Measured properties

When CeSBr (Pbca, CeSI type, orthorhombic) is measured, the density is 4.9 g/cm³.
Researchers measured FeHo6Sb2 (powder, Fe2P type, directly measured, not X-ray density) and found that its density is 8.928 g/cm³.
When OsO2 (tetragonal, 294 K) is measured, the density is 11.37 g/cm³.
Researchers measured PdS2 (high-pressure orthorhombic, elongated pyrite, quenched from 1450 C and 63 kbar) and found that its density is 5.17 g/cm³.